CaMo₆S₈ has a gap of 0 eV. It is a metal.

The accepted value for the gap of molybdenum(IV) telluride is 1.0 eV.